Measured properties

compound	refractive index (experimental)
W (at 826.6 nm)	3.48
Al2SiO5 (Pnma, sillimanite, average over directions)	1.65
K0.9Ba0.1Al1.1Si2.9O8 (at 589 nm, hyalophane, natural mineral, Cn10, middle principal value)	1.53
Mg2SiO4 (Pnma, at 589 nm, forsterite, natural crystal, least principal value)	1.6361
Al2O3 (at 850 nm, sapphire)	1.76
CaFeSiO4 (Pnma, at 589 nm, kirschsteinite, least principal value)	1.674
Ca4Mn3Si8O20(OH)6(H2O)2 (at 589 nm, orlymanite, in the basal plane)	1.598
Ca4B10O19(H2O)7 (at 589 nm, priceite, greatest principal value)	1.597
Cs2(UO2)Cl4 (at 589 nm, greatest principal value)	1.695
LiNbO3 (R3c, at 600 nm, 0.5 wt% MgO added, in the basal plane, 353 K)	2.3013
TiO2 (P42/mnm, film, at 600 nm, rutile, approximate value)	2.6
Na4Al3Si3O12Cl (at 589 nm, sodalite)	1.48
Tl2Mn(SO4)2(H2O)6 (at 656.3 nm, middle principal value)	1.596
CsTm(SO4)2(H2O)4 (P21/c, at 665 nm, middle principal value)	1.544
KFe2(PO4)2(OH)(H2O)2 (P21/c, at 589 nm, leucophosphite, middle principal value)	1.721
LiTaO3 (at 1000 nm, in the basal plane)	2.131
K2H(IO3)2Cl (at 530 nm, along b, 298 K)	1.88
Zn3(AsO4)2(H2O)8 (C2/m, at 589 nm, koettigite, greatest principal value)	1.671
InSb (F-43m, zincblende, 300 K)	3.9
BaSO4 (Pnma, at 589 nm, baryte, greatest principal value, 220 K)	1.6496
CdTe (film, at 5000 nm)	2.63
CaV2O6(H2O)4 (P-1, at 589 nm, rossite, synthetic, greatest principal value)	1.84
TiO2 (Pbca, at 589 nm, brookite, middle principal value)	2.5904
NaPuF4 (least principal value)	1.523